Laboratory data

In the laboratory, Pt shows a heat of fusion of 22.21 kJ/mol.
In the laboratory, B2Cl4 (Pbca) shows a heat of fusion of 10.79 kJ/mol.